Experimental results

Ni50Mn17.75Cu6.75Fe0.5Ga25 (approximate; first-order, coincides with martensitic transformation) by measurement -> Curie temperature 297 K
SmOs2 (P63/mmc, hexagonal, MgZn2 type) by measurement -> Curie temperature 34 K